[experimental] Mn3B7O13Cl (Pca21, at 589 nm, chambersite, middle principal value): refractive index = 1.737